Values from experiment

| formula | heat capacity [J/(mol K)], experimental |
|---|---|
| Os (P63/mmc, hcp, at 0 or 20 C, source inconsistent) | 25 |
| Co2TiO4 (300 K) | 160 |
| Ta4AlC3 (ceramic, β, 298 K) | 185 |
| SrTiO3 (300 K) | 99 |
| Na (300 K) | 28 |
| Sb2Te3 | 120 |
| Ho (298 K) | 27 |
| NbO2 (298 K) | 57 |
| Sn (white, tetragonal) | 27 |
| Ag (Fm-3m, fcc) | 25 |
| Na2SO3 (298 K) | 120 |
| W (293 K) | 24 |
| Mn2SiO4 (Pnma, olivine, 298 K) | 134 |
| Ti (P63/mmc, alpha, hcp, commercially pure) | 25 |
| Na (273 K) | 28 |
| SrTiO3 (Pm-3m, perovskite, cubic, 298 K) | 95 |
| BaCl2 (Pnma, C23, 298 K) | 75 |
| ZnSnAs2 (chalcopyrite) | 96 |
| BaCl2 (298 K) | 75 |
| TiO2 (I41/amd, anatase, 298.15 K) | 56 |
| Y (hexagonal close-packed, 273 K) | 25 |
| Rb (bcc, 293 K) | 31 |
| Y3Al5O12 (Ia-3d, garnet, Yb-doped) | 350 |
| K2B8O13 (crystalline phase, 298.15 K) | 321 |
| Al2O3 (ceramic, typical alumina ceramic) | 85 |
| Co (298 K) | 26 |
| (ZrO2)0.97(Y2O3)0.03 (ceramic, 298 K) | 61 |
| Co (mean over range, 288 to 373 K) | 26 |
| WSe2 (298.15 K) | 73 |
| SiO2 (quartz, constant stress, 300 K) | 44 |
| ZnCO3 (298.15 K) | 80 |
| Ti2AlC (ceramic, 298 K) | 78 |